According to lab measurements, NaTaO3 has a band gap of 3.9 eV.

In the laboratory, ZnSe shows a band gap of 2.8 eV.

According to lab measurements, Se (grey (trigonal)) has a band gap of 1.8 eV.

According to lab measurements, CuInS2 (film, solar cell absorber layer, 298 K) has a band gap of 1.4 eV.

According to lab measurements, CdS (film, sintered screen-printed layer) has a band gap of 2.4 eV.

In the laboratory, NaNbO3 (approximate typical value) shows a band gap of 3.4 eV.

According to lab measurements, WS2 (2H, bulk) has a band gap of 1.3 eV.

According to lab measurements, SnTe (300 K) has a band gap of 0.2 eV.

According to lab measurements, Si (near room temperature) has a band gap of 1.1 eV.

According to lab measurements, UO2 has a band gap of 2.3 eV.

In the laboratory, FeSi1.92Ge0.08 (film, β, direct) shows a band gap of 0.8 eV.

In the laboratory, C (Fd-3m, film, diamond, conventional microcrystalline film) shows a band gap of 5.2 eV.

In the laboratory, Ag2BaSiSe4 (tetragonal) shows a band gap of 1.8 eV.

In the laboratory, GaP (extrapolated to 0 K, 0 K) shows a band gap of 2.4 eV.

In the laboratory, NaPb18SbTe20 (cubic) shows a band gap of 0.4 eV.

In the laboratory, GaP (F-43m, zincblende, indirect) shows a band gap of 2.3 eV.